Laboratory data

## PbBi2Nb2O9
Measured results
ferroelectric Curie temperature: 550 °C

## (Na2O)8.2(BaO)40.7(Nb2O5)51.1 (peak temperature on heating)
Measured results
ferroelectric Curie temperature: 580 °C

## SbSI (first-order transition, approximate)
Measured results
ferroelectric Curie temperature: 22 °C

## BaTiO3 (tetragonal-cubic transition, approximate)
Measured results
ferroelectric Curie temperature: 120 °C

## K4Sr2W2Nb8O30
Measured results
ferroelectric Curie temperature: 65 °C

## Pb3MgNb2O9 (cubic perovskite, relaxor, approximate)
Measured results
ferroelectric Curie temperature: -11 °C

## LiNbO3 (Li-deficient)
Measured results
ferroelectric Curie temperature: 1150 °C

## K0.45Sr0.55La0.03Nb1.64O4.92 (tetragonal tungsten bronze, nominal melt composition)
Measured results
ferroelectric Curie temperature: 119 °C

## Bi2SrNb2O9 (Cmc21, powder, Aurivillius n = 2, A2_1am, direct transition to I4/mmm)
Measured results
ferroelectric Curie temperature: 440 °C

## LaBi3Ti3O12
Measured results
ferroelectric Curie temperature: 315 °C

## BaTiO3 (ceramic, approximate, donor-doped semiconducting)
Measured results
ferroelectric Curie temperature: 130 °C

## LiNaSr4Nb10O30 (tungsten bronze type)
Measured results
ferroelectric Curie temperature: 260 °C